{"formula": "In(OH)3 (dzhalindite, in air, visible light, rounded)", "source": "experimental", "reflectance [%]": 8}